{"formula": "KFe3(SO4)2(OH)6 (R-3m, jarosite, upper of two transitions)", "source": "experimental", "Néel temperature [K]": 64.5}